- Mn2VO4 (Fd-3m, cubic spinel, 298 K): unit cell (measured) a = 8.58 Å
- Ba2(VO2)(PO4)(HPO4)(H2O): unit cell (measured) a = 5.08 Å, b = 8.72 Å, c = 10.81 Å
- ZrMn0.75Ni1.25 (Fd-3m, C15, nominal composition, Zr7Ni10 also present): unit cell (measured) a = 7.04 Å
- Ti1.023S2 (P-3m1, CdI2 type): unit cell (measured) a = 3.41 Å, c = 5.69 Å
- ZnIn2S4 (polytype XIIa): unit cell (measured) c = 148.08 Å
- InBi (P4/nmm, 87 K): unit cell (measured) a = 4.96 Å, c = 4.85 Å
- Ag5Cd8 (γ-brass): unit cell (measured) a = 10 Å
- TlAl11O17 (beta alumina, ideal formula; beta alumina normally has excess cation): unit cell (measured) a = 5.6 Å, c = 22.93 Å
- Sr2GeSe4 (orthorhombic): unit cell (measured) a = 10.28 Å, b = 10.54 Å, c = 7.41 Å
- Nd1.1217Fe4B4 (rare-earth sublattice subcell of composite structure, 298 K): unit cell (measured) c = 3.48 Å
- CoSbS (marcasite type, ordered, mineral costibite, 298 K): unit cell (measured) b = 5.84 Å
- MgI2 (P-3m1, CdI2 type): unit cell (measured) a = 4.14 Å, c = 6.9 Å
- Cu5Si (γ, cP20): unit cell (measured) a = 6.22 Å
- Pr2OSe2 (monoclinic): unit cell (measured) a = 8.82 Å, b = 7.33 Å, c = 7.33 Å
- KNb2O5F (tetragonal bronze): unit cell (measured) a = 12.63 Å, c = 3.95 Å
- Mo2C (cph (L'_3)): unit cell (measured) c = 4.73 Å
- KCoF3 (tetragonal perovskite, 78 K): unit cell (measured) a = 4.06 Å, c = 4.05 Å
- Cr2Ti (cF24): unit cell (measured) a = 6.94 Å
- Fe3S4 (Fd-3m, spinel): unit cell (measured) a = 9.88 Å
- Pd9Te4 (monoclinic): unit cell (measured) a = 7.46 Å, b = 13.94 Å, c = 8.84 Å
- Rh2O3 (R-3c, corundum, low-temperature modification): unit cell (measured) a = 5.11 Å, c = 13.87 Å
- SnBi4Se5 (hexagonal): unit cell (measured) a = 4.22 Å, c = 56.7 Å
- PdSe2 (orthorhombic, deformed pyrite type): unit cell (measured) c = 7.67 Å
- TiN (Fm-3m, film, rock salt, out-of-plane, biaxially textured on MgO/Hastelloy, normalized N/Ti 0.98, along c): unit cell (measured) a = 4.26 Å
- ReO3 (Pm-3m, ReO3 type): unit cell (measured) a = 3.73 Å
- Tl2Mo6Te6 (P63/m): unit cell (measured) c = 4.59 Å
- YB66 (Fm-3c): unit cell (measured) a = 23.43 Å
- Al2S3 (approximately B4, subcell, superstructure present): unit cell (measured) a = 3.7 Å, c = 5.94 Å
- GdSeF (P4/nmm, PbFCl type): unit cell (measured) a = 3.93 Å, c = 7.08 Å
- Mn (γ (face-centred tetragonal)): unit cell (measured) a = 3.77 Å, c = 3.53 Å
- PtSb2 (Pa-3, pyrite): unit cell (measured) a = 6.44 Å
- YFe8V4 (I4/mmm, ThMn12 type): unit cell (measured) a = 8.53 Å, c = 4.8 Å